[experimental] TiCr1.8H2.6 (for H): activation energy of diffusion = 270 meV